Measurements on Si3N4 yield a Vickers hardness of 3300 kgf/mm².

By experiment, one obtains for TiC (film, PVD coating) a Vickers hardness of 2200 kgf/mm².

By experiment, one obtains for CrN (approximate value) a Vickers hardness of 1100 kgf/mm².

By experiment, one obtains for MgAl2O4 (Fd-3m, ceramic, spinel) a Vickers hardness of 1650 kgf/mm².